Experimental results

| formula | superconducting temperature [K], lab-measured |
|---|---|
| B2Ru3Th (hP6 CaCu5 type) | 1.79 |
| Bi2.2Sr2Ca0.8Cu2O8 (Bi-2212, oxygen excess of unstated delta) | 84 |
| AsPd2 (P-62m, Fe2P type (C22), high-temperature phase) | 1.7 |
| V3Ga (Pm-3n, A15, order parameter 0.95, quenched from 1250 °C) | 13.8 |